AgInTe2 is characterized by a band gap of about 0.96 eV.

The accepted value for the band gap of Ag2MnSnS4 is 2.0 eV.